Reported measurements

According to lab measurements, LiF (Fm-3m, 298 K) has a formation enthalpy of -616.93 kJ/mol.
In the laboratory, BeBr2 (298.15 K) shows a formation enthalpy of -353.5 kJ/mol.
According to lab measurements, K2SO4 (orthorhombic) has a formation enthalpy of -1438 kJ/mol.
In the laboratory, NaAlSi2O6(H2O) (analcime, 298 K) shows a formation enthalpy of -3306 kJ/mol.
According to lab measurements, VSi2 (298 K) has a formation enthalpy of -122 kJ/mol.
According to lab measurements, MoCl4 (298 K) has a formation enthalpy of -479 kJ/mol.
In the laboratory, Ni5P2 shows a formation enthalpy of -398 kJ/mol.
In the laboratory, Al6Si2O13 (mullite, 298 K) shows a formation enthalpy of -6823.6 kJ/mol.
According to lab measurements, SmF3 (298 K) has a formation enthalpy of -1695 kJ/mol.
According to lab measurements, SrCl2 (298 K) has a formation enthalpy of -829 kJ/mol.
In the laboratory, Li2O (298 K) shows a formation enthalpy of -595.8 kJ/mol.
According to lab measurements, SnI2 (298 K) has a formation enthalpy of -144 kJ/mol.